Experimental results

compound & method & standard entropy [J/(mol K)] \\
\hline
ZrB2 (P6/mmm, C32) & experiment & 35.84 \\
Mn3C (298 K) & experiment & 98.9 \\
AlCl3 (hexagonal layer lattice, 298 K) & experiment & 110 \\
Se (α-monoclinic, from smoothed heat capacity scaled to DSC, 298.2 K) & experiment & 42.8 \\
CaHfO3 (298 K) & experiment & 100.5 \\
Ti (298 K) & experiment & 30.65 \\
NaO2 (298 K) & experiment & 116 \\
MgO (298 K) & experiment & 26.78 \\
AlF3 (298 K) & experiment & 66.53 \\
AgBiS2 (298 K) & experiment & 166.3 \\
Ni0.2Zn0.8Fe2O4 & experiment & 154.4 \\
PbO (red, tetragonal, 298 K) & experiment & 66.53 \\